Laboratory data

Measurements on Pb(Zn0.3333Nb0.6667)0.92Ti0.08O3 ([001]-poled, multidomain, effective 4mm symmetry, 298 K) yield a piezoelectric coefficient d33 of 2890 pC/N.
Measurements on (Bi0.5Na0.5TiO3)0.895(Bi0.5K0.5TiO3)0.07(BaTiO3)0.035 yield a piezoelectric coefficient d33 of 150 pC/N.
By experiment, one obtains for Bi0.54La0.06Pb0.4Ga0.03Fe0.57Ti0.4O3 (ceramic, perovskite, poled, morphotropic phase boundary composition, 298 K) a piezoelectric coefficient d33 of 163 pC/N.
By experiment, one obtains for K2.89Li1.55Nb5.11O15 (tetragonal) a piezoelectric coefficient d33 of 57 pC/N.
Measurements on BaTiO3 (P4mm, tetragonal) yield a piezoelectric coefficient d33 of 86 pC/N.
By experiment, one obtains for Na0.376Bi0.376Ba0.048Sr0.2TiO3 (ceramic) a piezoelectric coefficient d33 of 32 pC/N.
Measurements on Bi4Ti3O12 (ceramic, Nb-doped) yield a piezoelectric coefficient d33 of 19 pC/N.
By experiment, one obtains for (K0.44Na0.52Li0.04)(Nb0.86Ta0.10Sb0.04)O3 (ceramic, randomly oriented grains) a piezoelectric coefficient d33 of 300 pC/N.
Measurements on PbNb2O6 (ceramic, commercial piezoelectric ceramic, approximate) yield a piezoelectric coefficient d33 of 85 pC/N.
Measurements on Zn0.98Cu0.02O (film, 2 at% Cu-doped ZnO) yield a piezoelectric coefficient d33 of 14 pC/N.
Measurements on CaBi4Ti4O15 (ceramic, 298 K) yield a piezoelectric coefficient d33 of 14 pC/N.
Measurements on (Bi0.5Na0.5TiO3)0.77(Bi0.5K0.5TiO3)0.23 (1 mol% Bi2O3 added) yield a piezoelectric coefficient d33 of 207 pC/N.